Values from experiment

When W (metal-hydrogen bond energy, relative to free H atoms, for H) is measured, the heat of adsorption is 74 kcal/mol.
When Au (initial differential heat, zero-coverage limit, for C2H2) is measured, the heat of adsorption is 21 kcal/mol.
Researchers measured Cr2O3 (initial heat, reduced surface, for O2, 298 K) and found that its heat of adsorption is 55 kcal/mol.
When Ni (catalyst, initial differential heat, for H2, 273 to 293 K) is measured, the heat of adsorption is 20 kcal/mol.
When Pt ((111) face, terrace sites, low coverage, for CO) is measured, the heat of adsorption is 32 kcal/mol.
When Ni ((111) face, per H atom, for H) is measured, the heat of adsorption is 63 kcal/mol.